Experimental results

composition & method & Curie-Weiss temperature [K] \\
\hline
Na5Fe3F14 (powder, γ) & experiment & -95 \\
(MnCl)LaNb2O7 (polycrystal) & experiment & -145.7 \\
NaVF3 (distorted perovskite) & experiment & -59 \\
CrS (C2/c) & experiment & -695 \\